Laboratory data

Researchers measured Fe2VO4 (Fd-3m, spinel) and found that its unit cell is a = 8.417 Å. When DyInAu (P-62m, powder, Fe2P type) is measured, the unit cell is a = 7.686 Å. Researchers measured Ca2GeO4 (γ, olivine type) and found that its unit cell is a = 6.82 Å, b = 5.25 Å, c = 11.4 Å. Researchers measured La0.7Sr0.3MnO3 (R-3c, powder, rhombohedral perovskite) and found that its unit cell is a = 5.504 Å, c = 13.355 Å. When (Cs5KCl)2Cs5Ga15Ge9Se48 (tetragonal) is measured, the unit cell is a = 14.331 Å, c = 27.797 Å. Researchers measured MnPt (P4/mmm, L1_0) and found that its unit cell is a = 4 Å, c = 3.67 Å. Researchers measured FeUO4 and found that its unit cell is a = 4.888 Å, b = 11.937 Å, c = 5.11 Å. When UO3 (δ) is measured, the unit cell is a = 4.15 Å. When FeS2 (orthorhombic) is measured, the unit cell is a = 4.443 Å, b = 5.424 Å, c = 3.387 Å. When Mg12Ce (I4/mmm, ThMn12 type) is measured, the unit cell is a = 10.33 Å, c = 5.96 Å. When Na3PaF8 (tetragonal) is measured, the unit cell is a = 5.487 Å, c = 10.89 Å. Researchers measured CsTaWO6 (Fd-3m, powder, pyrochlore-related, 298 K) and found that its unit cell is a = 10.39 Å. Researchers measured BSr2Ca3Cu4O11 (P4/mmm) and found that its unit cell is a = 3.836 Å, c = 17.082 Å. When TlBa2(Ca0.83Tl0.17)Cu2O6.75 (P4/mmm, Tl-1212, 298 K) is measured, the unit cell is a = 3.857 Å, c = 12.754 Å. When ZnTe2 (P-3m1, CdI2 type, high-pressure phase) is measured, the unit cell is a = 3.98 Å, c = 5.25 Å. When Ga (γ) is measured, the unit cell is a = 10.593 Å, b = 13.523 Å, c = 5.203 Å. Researchers measured GdOs2 (P63/mmc, MgZn2 type (C14)) and found that its unit cell is a = 5.319 Å, c = 8.838 Å. When AlAs (4 K) is measured, the unit cell is a = 5.661 Å. Researchers measured RhSe2 (Pa-3, C2) and found that its unit cell is a = 5.964 Å. Researchers measured Ar (fcc) and found that its unit cell is a = 5.32 Å. Researchers measured CdSiAs2 (I-42d, chalcopyrite, 298 K) and found that its unit cell is a = 5.883 Å. When Ni49.8Mn29.6Ga20.6 (NM martensite, tetragonal, cubic-derived axes) is measured, the unit cell is a = 5.46 Å, c = 6.58 Å. When Na2B18Se16 (P-3, 298 K) is measured, the unit cell is a = 17.021 Å, c = 8.903 Å. Researchers measured CuGaSnS4 (film, sphalerite cell, spray-pyrolysed) and found that its unit cell is a = 5.35 Å. When Na2ScGeO4(OH) (P21ab setting) is measured, the unit cell is a = 12.34 Å, b = 13.78 Å, c = 5.53 Å. Researchers measured Zn2TiO4 (Fd-3m, inverse spinel) and found that its unit cell is a = 8.48 Å. Researchers measured NaNp2(PO4)3 (powder, NZP type (β), rhombohedral) and found that its unit cell is a = 9.137 Å, c = 24.24 Å. Researchers measured PbTi2S5 (orthorhombic) and found that its unit cell is a = 22.82 Å, b = 5.87 Å, c = 34.9 Å. Researchers measured Cu2P3I2 and found that its unit cell is a = 15.343 Å, b = 12.925 Å, c = 15.26 Å. Researchers measured NbSe2 (P63/mmc, 2Ha-NbS2 type) and found that its unit cell is a = 3.444 Å, c = 12.552 Å. Researchers measured Ge8As2Te11 (trigonal) and found that its unit cell is a = 4.117 Å, c = 37.94 Å. Researchers measured LaAlO3 (pseudo-cubic cell) and found that its unit cell is a = 3.789 Å.